Measurements on NaBr (at 589 nm, B1) yield a refractive index of 1.6412.
By experiment, one obtains for SiO2 (at 589 nm, γ-tridymite (low, orthorhombic), greatest principal value) a refractive index of 1.473.
Measurements on MnO (Fm-3m, at 671 nm, manganosite, Li light) yield a refractive index of 2.16.
By experiment, one obtains for KAlSi2O6 (I41/a, at 589 nm, leucite, along c) a refractive index of 1.509.
By experiment, one obtains for As2S3 (at 620 nm, monoclinic, least principal value) a refractive index of 2.55.
By experiment, one obtains for CsNO3 (least principal value) a refractive index of 1.55.
By experiment, one obtains for SiO2 (amorphous, fusion-formed glass) a refractive index of 1.458.
By experiment, one obtains for SiO2 (amorphous, at 193 nm, photomask quartz (fused silica)) a refractive index of 1.56.
Measurements on HgS (at 3390 nm, trigonal (32), in the basal plane) yield a refractive index of 2.637.
Measurements on NaCl (film, at 60000 nm) yield a refractive index of 3.99.
Measurements on Na2Ca2(CO3)3 (at 589 nm, shortite, middle principal value) yield a refractive index of 1.555.
Measurements on Mn3O4 (at 671 nm, hausmannite, along c) yield a refractive index of 2.15.
Measurements on PbS2O6(H2O)4 (at 589 nm, along c) yield a refractive index of 1.6531.
By experiment, one obtains for Mg(OH)2 (at 589 nm, along c) a refractive index of 1.58.
By experiment, one obtains for Cr (at 1240 nm) a refractive index of 4.47.
Measurements on Ba2NaNb5O15 (at 632.8 nm, orthorhombic, least principal value, 303 K) yield a refractive index of 2.221.